compound	Poisson's ratio (experimental)
Al2O3 (film, PLD coating, amorphous matrix with 2-5 nm Al2O3 nanocrystals)	0.294
Ta (Im-3m, body-centered cubic)	0.35
Ti (commercially pure, grade 1, 298 K)	0.34
CsCl (Pm-3m, cesium chloride, from stiffness constants, along [100])	0.2
Zr0.92Y0.16O2.08 (ceramic, 8YSZ, dense)	0.315
Al (extrapolated to 0 K, 0 K)	0.332
CaO (Fm-3m, rock salt, Hill average from single-crystal constants, 298 K)	0.218
Si3N4 (ceramic, sintered with additives, 95-99% dense)	0.25
Ti3GeC2 (polycrystal, 298 K)	0.196
SiC (material of density 3.1 g/cm3)	0.14